Experimental results

composition, source, Young's modulus [GPa]
"Ti (P63/mmc, polycrystal, alpha (hcp), commercial purity, 673 K)", lab-measured, 78
"MgAl2O4 (ceramic, spinel, 3-10% porosity)", lab-measured, 238